Laboratory data

Researchers measured Pd (Debye curve fitted where Cm = half of 3R, calorimetric) and found that its Debye temperature is 275 K. When Pt (fit where heat capacity is half the Dulong-Petit value, calorimetric) is measured, the Debye temperature is 230 K. Researchers measured Cd (Debye fit, deviations expected at low temperature, calorimetric) and found that its Debye temperature is 168 K. Researchers measured TiRh3 (calorimetric) and found that its Debye temperature is 526 K. When Cu (from Debye-Waller factor, anharmonic terms fitted separately, diffraction) is measured, the Debye temperature is 312 K. When CsF (Fm-3m, NaCl structure, from Debye-Waller factors, diffraction, 298 K) is measured, the Debye temperature is 109 K. Researchers measured Ru (hexagonal) and found that its Debye temperature is 600 K. Researchers measured NbO (ordered defect NaCl type, extrapolated to 0 K, calorimetric) and found that its Debye temperature is 657 K.